Reported measurements

In the laboratory, GaN (F-43m, zincblende, low temperature) shows a band gap of 3.3 eV.
In the laboratory, RbNdTa2O7 (powder) shows a band gap of 4.5 eV.
According to lab measurements, MoSe2 (sum of electron and hole Schottky barriers, thin-body transistor channel, ambipolar FET subthreshold current) has a band gap of 1.0 eV.
In the laboratory, SnO2 (P42/mnm, rutile, direct, light polarised perpendicular to c, in the basal plane) shows a band gap of 3.6 eV.